In the laboratory, NaNO2 (N 1s, for N) shows a core-level binding energy of 403.6 eV.
According to lab measurements, Al (L1 (2s), for Al) has a core-level binding energy of 118 eV.
According to lab measurements, ZnO (1s, C 1s reference 285.0 eV, for O) has a core-level binding energy of 530.3 eV.
In the laboratory, Se (2p1/2, from valence band top, for Se) shows a core-level binding energy of 1474.3 eV.